Experimental results

Experiments find that Na12Mg7(SO4)13(H2O)15 (at 589 nm, löweite, in the basal plane) has a refractive index of 1.5.